Laboratory data

compound	heat of fusion (measured) [kJ/mol]
NaCl	29
Tl2O (hexagonal)	30
Pb	4.7
Ge	34
FeTiO3 (trigonal)	91
CaCl2	29
CaCl2	29
Cr5Si3	254
Ca	8
MoO3	48
K2O	27
Li2WO4	28